Fe (Fm-3m, γ, fcc, A1, for Fe, 1335 to 1666 K) | experimental | diffusion prefactor D0 0.18 cm²/s
TlAl11O17 (P63/mmc, β-alumina, for Tl, in the basal plane, 473 to 673 K) | experimental | diffusion prefactor D0 6.5e-05 cm²/s